Reported measurements

| formula | elastic constant C44 [GPa], experimental |
|---|---|
| Lu | 26.8 |
| Nb (773 K) | 30.48 |
| Ca10(PO4)6F2 (fluorapatite, 298 K) | 44.3 |
| C (Fd-3m, diamond, 298 K) | 575.8 |